Values from experiment

Task: give the experimental result for Al (wire, high purity, 298 K).
Answer: Young's modulus 70 GPa

Q: What Young's modulus has been measured for Si3N4 (amorphous, film, LPCVD, residual tensile stress 1040 MPa)?
A: 195 GPa.

Task: give the experimental result for C (Fd-3m, film, diamond, CVD polycrystalline, typical value).
Answer: Young's modulus 1000 GPa

Q: What Young's modulus has been measured for W (373 K)?
A: 407 GPa.

Task: give the experimental result for Sn (218 K).
Answer: Young's modulus 52.3 GPa

Task: give the experimental result for Ni (cubic, 298 K).
Answer: Young's modulus 212.27 GPa

Task: give the experimental result for Ca3Co4O9 (ceramic, SPS sintered).
Answer: Young's modulus 84 GPa

Q: What Young's modulus has been measured for Re (P63/mmc, hcp, 1073 K)?
A: 372 GPa.

Q: What Young's modulus has been measured for C (diamond, along [100], 298 K)?
A: 1050 GPa.

Q: What Young's modulus has been measured for Al?
A: 74.5 GPa.

Q: What Young's modulus has been measured for Tm (P63/mmc, hcp)?
A: 75.5 GPa.

Task: give the experimental result for Cu (along [100], 293 K).
Answer: Young's modulus 67 GPa